[experimental] Si (Fd-3m, diamond): cohesive energy = 4.64 eV per atom
[experimental] Ti (sublimation energy): cohesive energy = 4.89 eV per atom